Values from experiment

- Y (P63/mmc, hcp, 350 K): elastic constant C12 (experimental) 28 GPa
- CdTe (cubic, 298 K): elastic constant C12 (experimental) 37 GPa
- YLiF4: elastic constant C12 (experimental) 61 GPa
- H2O (ice, 268 K): elastic constant C12 (experimental) 7.1 GPa
- LiGaO2 (orthorhombic): elastic constant C12 (experimental) 14 GPa
- Pr: elastic constant C12 (experimental) 23 GPa
- Fe2SiO4 (fayalite (olivine), 298 K): elastic constant C12 (experimental) 94 GPa
- NH4I (Fm-3m, NaCl structure): elastic constant C12 (experimental) 4.3 GPa